{"formula": "FeCr (P42/mnm, σ (D8_b))", "source": "measured", "unit cell": "a = 8.8 Å, c = 4.55 Å"}
{"formula": "Ba2InSbO6 (cubic, small cell, half the doubled cell edge)", "source": "measured", "unit cell": "a = 4.136 Å"}
{"formula": "AlO(OH) (powder, boehmite (γ), synthetic)", "source": "measured", "unit cell": "a = 3.695 Å, b = 12.232 Å, c = 2.868 Å"}
{"formula": "CuZn5 (P63/mmc, ε, A3)", "source": "measured", "unit cell": "a = 2.75 Å, c = 4.29 Å"}